Values from experiment

Sm (listed as magnetic ordering temperature) | lab-measured | Néel temperature 106 K
Mn0.92Fe0.08Si (P213, B20, helimagnetic ordering temperature) | lab-measured | Néel temperature 11 K
VF2 (tetragonal) | lab-measured | Néel temperature 7 K
SmOs4P12 (Im-3, filled skutterudite) | lab-measured | Néel temperature 4.5 K
Ba2CoWO6 | lab-measured | Néel temperature 18 K
ErBa2Cu3O7 (orthorhombic 1-2-3, rare-earth sublattice ordering) | lab-measured | Néel temperature 0.55 K
Ce(Ru0.05Rh0.95)2Si2 (approximate) | lab-measured | Néel temperature 13 K
HoFeO3 (Ho ordering, for Ho) | lab-measured | Néel temperature 4.5 K
CoGeO3 | lab-measured | Néel temperature 31 K
MnWO4 (P2/c, wolframite) | lab-measured | Néel temperature 14 K
NiCl2 (hexagonal magnetic-ion lattice) | lab-measured | Néel temperature 50 K
V3O7 | lab-measured | Néel temperature 5.2 K
PdF2 (P42/mnm, rutile) | lab-measured | Néel temperature 217 K
NiS | lab-measured | Néel temperature 265 K
CePt4Ge9Sb3 (Im-3, skutterudite) | lab-measured | Néel temperature 1.5 K
Mn1.88Ga0.12O3 (upper transition) | lab-measured | Néel temperature 55 K